[lab-measured] Ba(ClO3)2(H2O)1 (289 to 320 K): heat capacity = 51 cal/(mol K)
[lab-measured] UO2 (assessed value, 298 K): heat capacity = 15 cal/(mol K)
[lab-measured] Rh (fcc, 298 K): heat capacity = 6 cal/(mol K)
[lab-measured] Sb2S3 (black, 298 K): heat capacity = 29 cal/(mol K)
[lab-measured] GeS (298 K): heat capacity = 11 cal/(mol K)
[lab-measured] CuFeS2 (292 to 321 K): heat capacity = 24 cal/(mol K)
[lab-measured] MgO (Fm-3m, periclase, 298 K): heat capacity = 8.9 cal/(mol K)
[lab-measured] Ni (298.15 K): heat capacity = 6.2 cal/(mol K)